Laboratory data

| compound | heat of fusion [kcal/mol], experimental |
|---|---|
| Ho | 2.9 |
| CdI2 (SOL-B) | 5 |